Reported measurements

| composition | saturation moment per atom [μB], measured |
|---|---|
| Co3Sn2S2 (R-3m, shandite) | 0.124 |
| Dy0.6Er0.4Al2 (4.2 K) | 2.77 |
| TmCo12B6 (at 2 T, 4 K) | 0.0895 |
| Co2TiSn (at 4.2 or 5 K) | 0.482 |
| TmCuAl (Fe2P type, printed per rare-earth atom) | 1.57 |
| BiMnO3 (polycrystal, bulk) | 0.72 |
| GdFe10Si2 (I4/mmm, ThMn12 type, 293 K) | 0.885 |
| YCo11Ti (I4/mmm, ThMn12 type, 77 K) | 0.9762 |
| Mn0.6Zn0.4Fe2O4 | 0.929 |
| Y2NdFe5O12 (garnet, saturated in fields above 70 kOe, 4.2 K) | 0.31 |
| Ni0.6Ti0.4Fe2O4 (Fd-3m, spinel, 10 K) | 0.131 |
| Y3Sc0.25Fe4.75O12 (garnet) | 0.2993 |
| Gd2Co17 | 0.758 |
| HoAl (high-field approach to saturation, 4.2 K) | 3.55 |
| Mn5Sn3 (hexagonal) | 0.769 |
| GdCo5 (0 K) | 0.2 |
| Na2NiInF7 (spontaneous moment, extrapolated to 0 K) | 0.00245 |
| Er0.75Tb0.25 (c-axis ferromagnetic component of conical structure, along c, 4.2 K) | 6.7 |
| Y3Fe5O12 | 0.235 |
| Co2FeSi (low temperature compared to Tc) | 1.49 |
| Mg1.2Fe1.6Sn0.2O4 (Fd-3m, spinel, slowly cooled) | 0.169 |
| Sr1.85Eu0.15FeMoO6 (Fm-3m, cubic double perovskite, 21.20% Fe/Mo antisite defects, 5 K) | 0.221 |
| Ni (total moment, spin plus orbital) | 0.62 |
| HoFe10Si2 (I4/mmm, ThMn12 type, 293 K) | 0.815 |